When GaAs (film, 4.3e+18 carriers per cm³, n-type, Si-doped, compensated, cycled OMVPE growth, Hall) is measured, the electron mobility is 922 cm²/(V s).

When AlSb (n-type, Se- or Te-doped, approximate, limited by mixed scattering, 298 K) is measured, the electron mobility is 60 cm²/(V s).

When GaN (film, 1e+17 carriers per cm³, n-type, not intentionally doped, approximate value, Hall) is measured, the electron mobility is 130 cm²/(V s).

Researchers measured CuInS2 (5.3e+12 carriers per cm³, n-type, compensated, maximum of mobility versus temperature, 295 K) and found that its electron mobility is 170 cm²/(V s).

Researchers measured GaAs and found that its electron mobility is 5200 cm²/(V s).

Researchers measured InP (film, 6.3e+15 carriers per cm³, n-type epilayer, unintentionally doped, Hall) and found that its electron mobility is 3900 cm²/(V s).

Researchers measured Ga2O3 (C2/m, film, β, Sn-doped, pulsed laser deposited at 880 °C) and found that its electron mobility is 0.44 cm²/(V s).

Researchers measured InP (1.2e+15 carriers per cm³, n-type, Fe-doped, partly compensated, LEC-grown, Hall, 300 K) and found that its electron mobility is 4157 cm²/(V s).

Researchers measured CdS (P63mc, wurtzite, undoped n-type, Hall, 80 K) and found that its electron mobility is 5000 cm²/(V s).

Researchers measured BP (zincblende, drift, 300 K) and found that its electron mobility is 120 cm²/(V s).

Researchers measured ZnO (9e+16 carriers per cm³, n-type, Hall, 298 K) and found that its electron mobility is 190 cm²/(V s).

Researchers measured GaAs (film, 1e+14 carriers per cm³, undoped, OMVPE grown, Hall, 300 K) and found that its electron mobility is 6480 cm²/(V s).

Researchers measured Ga2O3 (C2/m, film, 3.2e+17 carriers per cm³, β, Sn-doped, PLD homoepitaxial on (010), grown at 550 °C, Hall) and found that its electron mobility is 4 cm²/(V s).

Researchers measured Si (Fd-3m, diamond, high-purity, 300 K) and found that its electron mobility is 1350 cm²/(V s).

Researchers measured GaAs (4e+17 carriers per cm³, n-type, Te-doped, Hall, 300 K) and found that its electron mobility is 3005 cm²/(V s).

Researchers measured Bi2Te3 (in the basal plane, 293 K) and found that its electron mobility is 1200 cm²/(V s).